- Fe2O3 (R-3c, hematite, below 260 K; weak ferromagnet at room temperature): magnetic order (lab-measured) antiferromagnetic